## LiBH4 (powder, room-temperature ambient-pressure phase, to tetragonal high-pressure phase, on compression, no pressure medium, 298 K)
Experimental results
transition pressure: 1.1 GPa

## ZnS (F-43m, zincblende, to rock-salt)
Experimental results
transition pressure: 18.1 GPa

## Tm (P63/mmc, dhcp, to hR24)
Experimental results
transition pressure: 61 GPa

## Gd (to Gd-VIII, 300 K)
Experimental results
transition pressure: 60.5 GPa

## Cd0.94Mn0.06GeAs2 (I-42d, chalcopyrite, onset on compression, to high-pressure phase, structure not stated; p-type, 298 K)
Experimental results
transition pressure: 4.7 GPa

## Fe0.94O (wüstite, approximate, under shock compression (heated); final structure not stated; not seen in room-temperature static compression)
Experimental results
transition pressure: 70 GPa

## InAs (Fm-3m, rock salt, to white tin structure)
Experimental results
transition pressure: 17 GPa

## ZrSiO4 (zircon, to reidite, on compression, 473 K)
Experimental results
transition pressure: 16 GPa